{"formula": "FeBr2 (298.15 K)", "source": "measured", "standard entropy [J/(mol K)]": 140.6}
{"formula": "CaO (Fm-3m, lime, 298.15 K)", "source": "measured", "standard entropy [J/(mol K)]": 37.75}
{"formula": "Ca(BrO3)2", "source": "measured", "standard entropy [J/(mol K)]": 227.6}
{"formula": "USb2 (298 K)", "source": "measured", "standard entropy [J/(mol K)]": 141.5}
{"formula": "NaCl (298.15 K)", "source": "measured", "standard entropy [J/(mol K)]": 72.11}
{"formula": "Tl2O3 (cubic, 298 K)", "source": "measured", "standard entropy [J/(mol K)]": 137.2}
{"formula": "TaS2 (hexagonal, 298 K)", "source": "measured", "standard entropy [J/(mol K)]": 75.3}
{"formula": "PbSO4 (298 K)", "source": "measured", "standard entropy [J/(mol K)]": 147.28}
{"formula": "FeO (wuestite, 298.15 K)", "source": "measured", "standard entropy [J/(mol K)]": 60.75}
{"formula": "Al (cubic, 298.15 K)", "source": "measured", "standard entropy [J/(mol K)]": 28}
{"formula": "Na2SO4 (298 K)", "source": "measured", "standard entropy [J/(mol K)]": 149.5}
{"formula": "NbO (cubic, 298 K)", "source": "measured", "standard entropy [J/(mol K)]": 48}
{"formula": "KAlSiO4 (kalsilite, 298.15 K)", "source": "measured", "standard entropy [J/(mol K)]": 133.26}
{"formula": "Mg3Si4O10(OH)2 (talc, adjusted for consistency with phase equilibria, 298 K)", "source": "measured", "standard entropy [J/(mol K)]": 261.24}
{"formula": "HgSO4 (orthorhombic)", "source": "measured", "standard entropy [J/(mol K)]": 136}
{"formula": "SiO2 (amorphous, 298.15 K)", "source": "measured", "standard entropy [J/(mol K)]": 46.9}
{"formula": "Sr (Fm-3m, fcc, uncertain, 298 K)", "source": "measured", "standard entropy [J/(mol K)]": 52.3}
{"formula": "Ti2O3 (298 K)", "source": "measured", "standard entropy [J/(mol K)]": 78.8}
{"formula": "SiI4", "source": "measured", "standard entropy [J/(mol K)]": 255}
{"formula": "TlSe (298 K)", "source": "measured", "standard entropy [J/(mol K)]": 102.6}
{"formula": "Cr2O3 (Cr2O3 type, 298 K)", "source": "measured", "standard entropy [J/(mol K)]": 81.2}
{"formula": "CaSO4(H2O)0.5 (298 K)", "source": "measured", "standard entropy [J/(mol K)]": 130}
{"formula": "Mg(OH)2 (brucite, 298 K)", "source": "measured", "standard entropy [J/(mol K)]": 64.5}
{"formula": "In (298 K)", "source": "measured", "standard entropy [J/(mol K)]": 58}